Forbidden gap
- AuGa: 0 eV
- AuAl: 0 eV